Take the band gap of Ag2HgSnS4 to be 1.38 eV.

CaHg is a metal, with no band gap.

The accepted value for the band gap of Hg3Se2Cl2 is 3.2 eV.

Consider mercury monoxide, which has a band gap of approximately 2.2 eV.